Values from experiment

compound, source, refractive index
"Ca(IO3)2(H2O)6 (at 589 nm, orthorhombic, least principal value)", measured, 1.604